Reported measurements

GaAs (zinc blende) was studied experimentally, and its spin-orbit splitting of the valence band equals 0.34 eV.

ZnSe (298 K) was studied experimentally, and its spin-orbit splitting of the valence band equals 0.43 eV.

As measured, Si (approximate value) is found to have a spin-orbit splitting of the valence band of 0.04 eV.

As measured, GaAs (300 K) is found to have a spin-orbit splitting of the valence band of 0.34 eV.

As measured, GaP (0 K) is found to have a spin-orbit splitting of the valence band of 0.08 eV.

ZnTe (zincblende) was studied experimentally, and its spin-orbit splitting of the valence band equals 0.91 eV.

As measured, Si is found to have a spin-orbit splitting of the valence band of 0.044 eV.

As measured, HgTe (F-43m, zinc blende, 300 K) is found to have a spin-orbit splitting of the valence band of 1.1 eV.

As measured, AgInS2 (I-42d, chalcopyrite, from interband transitions, quasi-cubic model) is found to have a spin-orbit splitting of the valence band of 0 eV.

CdTe (F-43m, zincblende) was studied experimentally, and its spin-orbit splitting of the valence band equals 0.93 eV.

As measured, RbCl is found to have a spin-orbit splitting of the valence band of 0.12 eV.

As measured, GaSb (300 K) is found to have a spin-orbit splitting of the valence band of 0.8 eV.